Values from experiment

composition, source, elastic constant C44 [GPa]
"Si (cubic, 298 K)", experimental, 80
"MgO (cubic, 298 K)", experimental, 155
"Ni (magnetic saturation field, 298 K)", experimental, 124
TlAl(SO4)2(H2O)12 (298 K), experimental, 8.7
"Na (Im-3m, bcc, 299 K)", experimental, 4.3
"KI (fcc, adiabatic, 300 K)", experimental, 3.7
Ti0.615V0.385 (β), experimental, 41
Nb (663 K), experimental, 30